Measured properties

PbMg0.24Nb0.48Ti0.28O3 (PMN-28%PT, orthorhombic-type constants) | lab-measured | piezoelectric coefficient d24 150 pC/N